Laboratory data

When BPO4 (I-4, high-cristobalite type, for P-O) is measured, the bond length is 1.54 Å.
When LiH2PO3 (Pna21, shortest of four Li-O distances, for Li-O) is measured, the bond length is 1.914 Å.
When HgS (F-43m, zincblende, black precipitate, metacinnabar, for Hg-S) is measured, the bond length is 2.54 Å.
Researchers measured MgSiO3 (R-3, ilmenite type, average over octahedron, for Mg-O) and found that its bond length is 2.077 Å.
Researchers measured InVO4 (Cmcm, shorter of two V-O distances, for V-O) and found that its bond length is 1.66 Å.
When Na4NpO5 (α, cubic, for Np-O) is measured, the bond length is 2.37 Å.
Researchers measured CsNiCl3 (P63/mmc, for Cs-Cl) and found that its bond length is 3.59 Å.
When CaFeSi2O6 (C2/c, hedenbergite, C-centered clinopyroxene, mean of 4, tetrahedral site, for Si-O) is measured, the bond length is 1.635 Å.
Researchers measured CdPd3O4 (Pm-3n, powder, NaxPt3O4 type, for Pd-O) and found that its bond length is 2.03 Å.
Researchers measured PtSn (P63/mmc, NiAs type, for Pt-Sn) and found that its bond length is 2.73 Å.
When Ca3SiO4Cl2 (P21/c, shortest of four Si-O bonds in the tetrahedron, for Si-O) is measured, the bond length is 1.62 Å.
Researchers measured H2O (P63/mmc, Ih, for O-H, 223 to 233 K) and found that its bond length is 1.002 Å.
When PuAl3 (P63/mmc, PuAl3 type, for Pu-Al) is measured, the bond length is 3.01 Å.
Researchers measured KMnF4(H2O) (Mn to water oxygen, for Mn-O, 1.5 K) and found that its bond length is 2.156 Å.
When KIn5S8 (C2/m, shortest K-S distance, K disordered in channels, for K-S) is measured, the bond length is 3.26 Å.
Researchers measured La2CuO4 (T, in-plane Cu-O(1), for Cu-O) and found that its bond length is 1.9 Å.
Researchers measured Al2O3 (α, average over the Al-O bonds, for Al-O) and found that its bond length is 1.9 Å.
Researchers measured Ta (for Ta-Ta, 293 K) and found that its bond length is 2.86 Å.
When K3WOS3Cl (Pca21, shortest of three W-S distances, for W-S) is measured, the bond length is 2.196 Å.
When YMnO3 (P63cm, hexagonal, Mn-O2 bond, one of several inequivalent Mn-O bonds, for Mn-O) is measured, the bond length is 1.891 Å.
Researchers measured TeI4 (ZrCl4 type, shortest of the inequivalent bonds, for Te-I) and found that its bond length is 2.769 Å.
When Mn(NSF3)4(AsF6)2 (P21/c, for N-S) is measured, the bond length is 1.365 Å.
Researchers measured SmOCl (P4/nmm, PbFCl type, single M-Cl bond, for Sm-Cl) and found that its bond length is 3.09 Å.
Researchers measured Pt (Fm-3m, fcc, for Pt-Pt) and found that its bond length is 2.772 Å.
When Li3BN2 (P21/c, β, mean over coordination shell, for B-N) is measured, the bond length is 1.34 Å.
Researchers measured SrSe (for Sr-Se) and found that its bond length is 3.122 Å.
When CrCl2 (four shorter bonds, for Cr-Cl) is measured, the bond length is 2.4 Å.
Researchers measured Co2SiO4 (Pnma, olivine, mean Si-O distance, for Si-O, 297 K) and found that its bond length is 1.627 Å.
Researchers measured KU2(PO4)3 (R-3c, powder, NZP type (β), rhombohedral, six equal bonds, for K-O) and found that its bond length is 2.907 Å.
Researchers measured Bi (R-3m, rhombohedral, for Bi-Bi) and found that its bond length is 3.1 Å.
When SiO2 (α-cristobalite, for Si-O) is measured, the bond length is 1.59 Å.
When K2PtCl4 (P4/mmm, for Pt-Cl, 120 K) is measured, the bond length is 2.308 Å.